Laboratory data

Y2Si2O7 (P21/c, ceramic, γ) was studied experimentally, and its Vickers hardness equals 6.2 GPa.

B4C (approximate value) was studied experimentally, and its Vickers hardness equals 30 GPa.

ZrC (ceramic) was studied experimentally, and its Vickers hardness equals 20 GPa.

Au (fcc, Meyer hardness, 1.08 HV, load about 2 N) was studied experimentally, and its Vickers hardness equals 0.27 GPa.

Ag (473 K) was studied experimentally, and its Vickers hardness equals 0.23 GPa.

As measured, Pt (polycrystal, 99.99% pure, vacuum annealed 3 h at 1580 K, 673 K) is found to have a Vickers hardness of 0.51 GPa.

CeB6 was studied experimentally, and its Vickers hardness equals 30 GPa.

As measured, NbC (Fm-3m, NaCl type) is found to have a Vickers hardness of 24 GPa.

Na3Zr2Si2PO12 (NASICON) was studied experimentally, and its Vickers hardness equals 2.9 GPa.

As measured, Cr2AlC (polycrystal, sintered, about 95.5% dense) is found to have a Vickers hardness of 3.4 GPa.

As measured, Ca5(PO4)3F (apatite) is found to have a Vickers hardness of 6 GPa.

Al2O3 (ceramic, 293 K) was studied experimentally, and its Vickers hardness equals 19 GPa.

As measured, Fe80Si10B10 (amorphous, metallic glass) is found to have a Vickers hardness of 8.1 GPa.

As measured, C (amorphous, film, diamond-like carbon, film on Si from fullerene with 7 keV Ar cluster ion assistance) is found to have a Vickers hardness of 50 GPa.

Ir (99.93% pure, vacuum annealed 1.5 h at 2273 K, 293 K) was studied experimentally, and its Vickers hardness equals 1.8 GPa.

As measured, TiC (ceramic, spark plasma sintered at 1900 °C, 99.9% dense) is found to have a Vickers hardness of 26 GPa.